When RbCl is measured, the elastic constant C44 is 4.75 GPa. Researchers measured CuCl (nantokite) and found that its elastic constant C44 is 13.6 GPa. When AlN (film, sputtered c-axis-oriented polycrystalline film) is measured, the elastic constant C44 is 116 GPa. When GaAs (F-43m, zinc blende) is measured, the elastic constant C44 is 60.4 GPa. When GaAs (293 K) is measured, the elastic constant C44 is 59.4 GPa. Researchers measured NbSe2 and found that its elastic constant C44 is 19.5 GPa. Researchers measured SiO2 (α-quartz) and found that its elastic constant C44 is 57.3 GPa. When Cu0.909Zn0.091 (300 K) is measured, the elastic constant C44 is 72.3 GPa. Researchers measured NaMgF3 (perovskite (orthorhombic), 298 K) and found that its elastic constant C44 is 46.7 GPa. When GaAs (298 K) is measured, the elastic constant C44 is 59.107 GPa. When V3Ge (Pm-3n, A15, 77 K) is measured, the elastic constant C44 is 70.66 GPa. When Ta0.986Mo0.014 (Im-3m, bcc, 300 K) is measured, the elastic constant C44 is 82.4 GPa. When (NH4)2BeF4 (290 K) is measured, the elastic constant C44 is 8.56 GPa. When PbTe (Fm-3m, rock salt, 300 K) is measured, the elastic constant C44 is 13 GPa. Researchers measured Be2SiO4 (phenacite, 298 K) and found that its elastic constant C44 is 91.4 GPa. When Zr (hexagonal, adiabatic, 298 K) is measured, the elastic constant C44 is 32 GPa. When AlSb (cubic, 300 K) is measured, the elastic constant C44 is 41.55 GPa. When SiO2 (P3121, α-quartz, constant electric field, 298 K) is measured, the elastic constant C44 is 58.65 GPa. When ZrC (Fm-3m, rock salt) is measured, the elastic constant C44 is 151 GPa. Researchers measured CuZn (bcc, ordered) and found that its elastic constant C44 is 82.4 GPa. Researchers measured ZnS (P63mc, wurtzite) and found that its elastic constant C44 is 28.5 GPa. Researchers measured NH4Br (solid, 293 K) and found that its elastic constant C44 is 6.85 GPa. When CdS (greenockite, constant electric field, 298 K) is measured, the elastic constant C44 is 15.3 GPa. When RbF (Fm-3m, rocksalt) is measured, the elastic constant C44 is 9.25 GPa.